Experimental results

composition	saturation moment per atom (measured) [μB]
Co2Fe0.5Mn0.5Si (film, Heusler, epitaxial film, low temperature)	1.4
Mn2VAl (Heusler)	0.48
NdFe2Ni2B (in 8 T, 4.2 K)	0.94
NpOs2 (Laves phase)	0.13